formula & method & defect level below the conduction band [meV] \\
\hline
GaN (film, donor, N site, at donor concentration 1e18 cm-3, for O) & experiment & 29 \\